[measured] Sn (β, tetragonal, A5, 293 K): density = 7.3 g/cm³
[measured] KB6 (Pm-3m, CaB6 type, cubic): density = 2.28 g/cm³
[measured] LiNa5(PO4)2 (P212121, olympite, measured specific gravity): density = 2.8 g/cm³
[measured] NiSbS (P213, ullmannite): density = 6.65 g/cm³